Laboratory data

formula & method & formation enthalpy [kJ/mol] \\
\hline
CeBr3 (298 K) & experiment & -891.4 \\
NaOH (298 K) & experiment & -425.8 \\
CrI3 (298 K) & experiment & -205 \\
MnO (298 K) & experiment & -403.8 \\
HgO (red, orthorhombic, 298 K) & experiment & -90.7 \\
Li2O2 (298.15 K) & experiment & -634.3 \\
NaNbO3 (rhombic, 298 K) & experiment & -1325 \\
PbI2 (trigonal, 298 K) & experiment & -175.5 \\
Li2Al2Si4O12 (298 K) & experiment & -6036.7 \\
Co2SiO4 (Pnma, olivine, 298.15 K) & experiment & -1406.7 \\
LiNO3 (trigonal) & experiment & -488 \\
MoCl4 (monoclinic, 298 K) & experiment & -504.2 \\
Ta2C (298 K) & experiment & -203 \\
PbSnSb4S8 (298 K) & experiment & -694.3 \\
P (red, relative to white phosphorus, 298 K) & experiment & -18.41 \\
Na3PO4 (tetragonal, 298 K) & experiment & -1917 \\
Cu3(CO3)2(OH)2 (azurite, 298.15 K) & experiment & -1630 \\
Mg5Al(AlSi3O10)(OH)8 (clinochlore 7-A, 298.15 K) & experiment & -8841.6 \\
KF (standard enthalpy) & experiment & -563 \\
ZrO(OH)2 (amorphous) & experiment & -1420 \\
Ti4O7 (298.15 K) & experiment & -3404.5 \\
CoCO3 (hexagonal) & experiment & -716 \\
AgBr (298 K) & experiment & -99.51 \\
TiO (α, 298 K) & experiment & -542.9 \\
P (red, relative to white phosphorus, 298.15 K) & experiment & -17.6 \\
FeSi (298 K) & experiment & -76.9 \\
Na2SeO3 (298 K) & experiment & -958.6 \\
CaAl(AlSi)O6 (Ca-Al pyroxene, 298 K) & experiment & -3279 \\
Fe2P (hexagonal, 298 K) & experiment & -160.2 \\
FeS2 (Pa-3, pyrite, 298 K) & experiment & -177.9 \\
Tl2O3 (cubic, 298 K) & experiment & -411 \\
PbBr2 (Pnma, 298 K) & experiment & -277.4 \\